Values from experiment

As measured, LuB6 (Richardson work function) is found to have a work function of 3 eV.
YbB6 (film, coating on metal, extrapolated to 0 K from linear high-temperature fit) was studied experimentally, and its work function equals 3.1 eV.
BaO was studied experimentally, and its work function equals 1 eV.
As measured, Pt ((331) face, relative to total-emission value 5.32 eV) is found to have a work function of 5.1 eV.
As measured, Sr (mean of literature values, surface cleanliness less certain) is found to have a work function of 2.7 eV.
As measured, W is found to have a work function of 4.4 eV.
U (film, deposited on W(110)) was studied experimentally, and its work function equals 3.9 eV.
As measured, Na (polycrystal, preferred literature value) is found to have a work function of 2.7 eV.
W (mean of literature values) was studied experimentally, and its work function equals 4.4 eV.
As measured, Cr (mean of compiled literature values) is found to have a work function of 4.5 eV.
As measured, W ((310) face, bcc) is found to have a work function of 4.3 eV.
U was studied experimentally, and its work function equals 3.5 eV.
As measured, C (monolayer, graphene) is found to have a work function of 4.2 eV.
Cu was studied experimentally, and its work function equals 4.9 eV.
As measured, Ag (one particular crystal face) is found to have a work function of 4.6 eV.
As measured, Hf (commercially pure, 0.2-3% Zr) is found to have a work function of 3.9 eV.
As measured, W ((100) face, clean surface, generally accepted value) is found to have a work function of 4.5 eV.
As measured, NdB6 (thermionic) is found to have a work function of 3.3 eV.
SrB6 (Richardson constant 0.14 A/cm2K2) was studied experimentally, and its work function equals 2.7 eV.
Ba (mean of literature values, surface cleanliness less certain) was studied experimentally, and its work function equals 2.5 eV.
As measured, LaB6 ((111) face, effective work function, B/La 6 to 7, 1700 K) is found to have a work function of 3.4 eV.
Cu was studied experimentally, and its work function equals 4.8 eV.
As measured, NbB (298 K) is found to have a work function of 3.6 eV.
Ga (mean of literature values, surface cleanliness less certain) was studied experimentally, and its work function equals 4.2 eV.
Ca12Al14O33 (film, electride C12A7:e-, polycrystalline film, vacuum annealed at 600 C, some residual surface carbon) was studied experimentally, and its work function equals 2.6 eV.
As measured, Nb ((110) face, bcc) is found to have a work function of 4.8 eV.
As measured, Mn (mean of literature values, surface cleanliness less certain) is found to have a work function of 4 eV.
As measured, Ir (Fm-3m, (111) face, fcc) is found to have a work function of 5.8 eV.
As measured, Re (polycrystal, (0001) face, clean surface, 1354 K) is found to have a work function of 4.8 eV.
As measured, Mo is found to have a work function of 4.4 eV.
As measured, HfO2 (activated, 1500 to 1900 K) is found to have a work function of 2.8 eV.
As measured, La is found to have a work function of 3.3 eV.